Values from experiment

- (Al0.7Ga0.3)0.5In0.5P (film, between X conduction valleys (lowest minima), with Al0.53In0.47P, (Al0.7Ga0.3)0.5In0.5P's edge is higher, 12 K): size of the conduction band offset (lab-measured) 37 meV
- In0.53Ga0.47As (with In0.52Al0.48As): size of the conduction band offset (lab-measured) 510 meV
- InAs0.12P0.88 (film, strained multiple quantum well, approximate, with InP): size of the conduction band offset (lab-measured) 75 meV
- In0.53Ga0.47As (with InP, 300 K): size of the conduction band offset (lab-measured) 203 meV
- InP (superlattices, zero field, with Ga0.47In0.53As, InP's edge is higher): size of the conduction band offset (lab-measured) 250 meV
- Al0.53In0.47As (film, strained, inverse interface, MOVPE, with InP, Al0.53In0.47As's edge is higher): size of the conduction band offset (lab-measured) 360 meV